Laboratory data

Si (at 619.9 nm) | measured | refractive index 3.91
CuUO4(H2O)2 (at 589 nm, vandenbrandeite, greatest principal value) | measured | refractive index 1.8
TiO2 (P42/mnm, at 589.3 nm, rutile, in the basal plane, 293 K) | measured | refractive index 2.616
Ca(OH)2 (at 589 nm, greatest principal value) | measured | refractive index 1.577
PbSe (at 632.8 nm) | measured | refractive index 3.97
CaAl2O4(H2O)6 (at 589 nm, along c) | measured | refractive index 1.507
MgSiO3 (at 589 nm, enstatite, natural colorless gem, Sri Lanka, may contain minor Fe, least principal value) | measured | refractive index 1.658
CaHPO4(H2O)2 (C2/c, at 589 nm, brushite, least principal value) | measured | refractive index 1.539
InN (over 900-1200 nm) | measured | refractive index 2.9
SiO2 (at 589 nm, low cristobalite (α), tetragonal, in the basal plane) | measured | refractive index 1.489
SrMoO4 (n_infinity, electronic long-wavelength limit, in the basal plane) | measured | refractive index 1.867
Na2Ca2Al6Si9O30(H2O)8 (C2, at 589 nm, mesolite, approximate, middle principal value) | measured | refractive index 1.505
Ge (film, at 1500 nm, indicative, varies with preparation) | measured | refractive index 4.85
Ca2Al(PO4)2(OH) (P21/m, at 589 nm, bearthite, middle principal value) | measured | refractive index 1.671
NaAlSi3O8 (at 589 nm, albite, mineral) | measured | refractive index 1.53
Ge (optical frequencies) | measured | refractive index 4